Measured properties

compound & method & activation energy of diffusion [eV] \\
\hline
Fe (α (bcc), for Fe) & experiment & 2.88 \\